Experimental results

HgI2 (tetragonal) by measurement -> band gap 2.2 eV
Ga2.5As1.5Se1.5 (F-43m, sphalerite, conductivity and Hall vs temperature) by measurement -> band gap 1.6 eV
Ag3AsS3 (R3c, approximate) by measurement -> band gap 2.0 eV
CaS (Fm-3m, NaCl type, indirect, X conduction band to Γ valence band, 2 K) by measurement -> band gap 4.43 eV
PbSe (Fm-3m, rock salt, cryogenic temperature) by measurement -> band gap 0.14 eV
Al2S3 (wurtzite, 298 K) by measurement -> band gap 4.1 eV
Mg2Sn (298 K) by measurement -> band gap 0.18 eV
GaP by measurement -> band gap 2.34 eV